Reported measurements

Fe (from heat capacity at T near half the Debye temperature, calorimetric) | experimental | Debye temperature 460 K
Ce (alpha, calorimetric) | experimental | Debye temperature 179 K